Experimental results

Task: give the experimental result for IrGe1.5Se1.5 (skutterudite-type, ordered anions, 298 K).
Answer: density 8.89 g/cm³

Q: What density has been measured for Sc2O3 (ceramic, 298 K)?
A: 3.84 g/cm³.

Task: give the experimental result for KHSO4 (Pbca, mercallite).
Answer: density 2.322 g/cm³

Q: What density has been measured for WC (hexagonal, theoretical (fully dense), approximate)?
A: 15.8 g/cm³.

Q: What density has been measured for Y3Fe27.2Cr1.8H3.8 (C2/m, powder)?
A: 7.183 g/cm³.

Q: What density has been measured for VOF3 (293 K)?
A: 2.459 g/cm³.

Q: What density has been measured for Al2SiO5 (P-1, kyanite, specific gravity, rounded)?
A: 3.6 g/cm³.

Q: What density has been measured for Ca2MgSi2O7 (P-421m, akermanite, from X-ray cell)?
A: 2.944 g/cm³.